Laboratory data

When SiC (6H, longitudinal) is measured, the hole mass is 1.85 m_e.

When GaAs (light holes, 300 K) is measured, the hole mass is 0.082 m_e.

When GaAs (density-of-states, 4.2 K) is measured, the hole mass is 0.532 m_e.

Researchers measured PbSe (Fm-3m, NaCl type, longitudinal, 4.2 K) and found that its hole mass is 0.068 m_e.

Researchers measured PbTe (p-type, band edge, L-point ellipsoid, longitudinal, 1.2 to 4.2 K) and found that its hole mass is 0.31 m_e.

Researchers measured PbTe (conductivity (electric-susceptibility) mass, doped samples, 77 K) and found that its hole mass is 0.05 m_e.

When Bi2Te3 (band curvature mass, approximate, transverse) is measured, the hole mass is 0.045 m_e.

Researchers measured Si (conductivity) and found that its hole mass is 0.37 m_e.

When GaAs (mean effective mass) is measured, the hole mass is 0.48 m_e.

When PbSe (fcc, longitudinal) is measured, the hole mass is 0.084 m_e.

Researchers measured CdSe and found that its hole mass is 0.8 m_e.

Researchers measured PbSe (curvature mass, multiple valence band maxima, longitudinal, 298 K) and found that its hole mass is 0.095 m_e.

Researchers measured PtSb2 (Pa-3, pyrite, conductivity, 300 K) and found that its hole mass is 0.2 m_e.

When Si (transport (conductivity) mass, 298 K) is measured, the hole mass is 0.386 m_e.

When Ga0.47In0.53As (light holes) is measured, the hole mass is 0.0503 m_e.

Researchers measured LaVO3 (p-type, lightly Sr-doped, from transport) and found that its hole mass is 17 m_e.

Researchers measured InP (F-43m, zincblende, heavy holes) and found that its hole mass is 0.55 m_e.

When GaAs (valence band mass) is measured, the hole mass is 0.45 m_e.

When GaAs (split-off band) is measured, the hole mass is 0.154 m_e.

When InAs (F-43m, zincblende, heavy holes, 4 K) is measured, the hole mass is 0.37 m_e.

Researchers measured GaAs (F-43m, zincblende, heavy hole, along [100]) and found that its hole mass is 0.34 m_e.

When InAs (heavy holes) is measured, the hole mass is 0.35 m_e.

Researchers measured SiC (F-43m, 3C) and found that its hole mass is 0.45 m_e.

When InP (along [100], light holes) is measured, the hole mass is 0.12 m_e.